Pd (clean surface in vacuum) by measurement -> work function 5.1 eV
Ti (approximate mid-value of reported values) by measurement -> work function 4.3 eV
Ga (metallic) by measurement -> work function 4.2 eV
W (Richardson work function) by measurement -> work function 4.5 eV
Ta ((110) face) by measurement -> work function 4.75 eV
Hg (solid, bulk, stated for liquid or solid) by measurement -> work function 4.49 eV
Cd by measurement -> work function 3.94 eV
Pt ((111) face, clean surface) by measurement -> work function 5.9 eV
Ge (clean surface) by measurement -> work function 4.4 eV
Cs (average of literature values) by measurement -> work function 1.93 eV
Pb by measurement -> work function 3.97 eV
Sr by measurement -> work function 2.2 eV